Values from experiment

In (face-centered tetragonal, for In-In) | measured | bond length 3.24 Å
Pb3O4 (P42/mbc, minium, Pb(IV)-O, four longer bonds, for Pb-O) | measured | bond length 2.176 Å
MnCl2 (for Mn-Cl) | measured | bond length 2.59 Å
CaAs3 (P-1, CaP3 type, average, for As-As) | measured | bond length 2.45 Å
Gd2Br2C2 (for C-C) | measured | bond length 1.3 Å
Ca3Er3Ge2BO13 (F-43m, one of two Ge sites, for Ge-O) | measured | bond length 1.74 Å
AgMo6Te6 (C2/m, shortest of two Ag-Te distances, for Ag-Te) | measured | bond length 2.881 Å
SrI2 (Pbca, SrI2-I orthorhombic, mean distance to I1 site, for Sr-I) | measured | bond length 3.31 Å
VF3 (R-3c, for V-F) | measured | bond length 1.935 Å
Ho4(Si3O10)(SiO4) (triclinic, average over 8-coordinate Ho sites, for Ho-O) | measured | bond length 2.44 Å
AgAuTe4 (sylvanite, shortest distance, for Ag-Te) | measured | bond length 2.69 Å
CaAlF5 (mean, 7-coordinate Ca, for Ca-F) | measured | bond length 2.318 Å